Measured properties

Ag (tracer, for Cd) by measurement -> activation energy of diffusion 1.8083 eV
Si (self-diffusion, approximate, for Si) by measurement -> activation energy of diffusion 4.8 eV
Au (approximate value, for Au) by measurement -> activation energy of diffusion 1.8 eV
RbCl (308 C to melting point, for Kr) by measurement -> activation energy of diffusion 0.56 eV
Ta (Im-3m, bcc, dilute limit, above 250 K, for H) by measurement -> activation energy of diffusion 0.136 eV
Ge (for Li, 623 to 1073 K) by measurement -> activation energy of diffusion 0.46 eV
Al (for H) by measurement -> activation energy of diffusion 0.4241 eV
Si (intrinsic diffusivity, dilute doping, for P) by measurement -> activation energy of diffusion 3.66 eV
Ni (self-diffusion, for Ni) by measurement -> activation energy of diffusion 3 eV
Si (for As, 1173 to 1673 K) by measurement -> activation energy of diffusion 3.58 eV
Ni (bulk diffusion, for C) by measurement -> activation energy of diffusion 1.74 eV
Nb0.5Ti0.5C (equimolar NbC-TiC solid solution, for Nb) by measurement -> activation energy of diffusion 5.2037 eV
SiO2 (amorphous, film, high B2O3 vapour pressure, from borosilicate glass growth, for B) by measurement -> activation energy of diffusion 2.8 eV
Fe (Fm-3m, γ, for N) by measurement -> activation energy of diffusion 1.503 eV
Fe (bcc, for Co) by measurement -> activation energy of diffusion 2.38 eV
Pd (for H) by measurement -> activation energy of diffusion 0.23 eV